Measured properties

When NaCN (cubic) is measured, the heat of fusion is 8.79 kJ/mol.
When Na (Im-3m, bcc (A2)) is measured, the heat of fusion is 2.602 kJ/mol.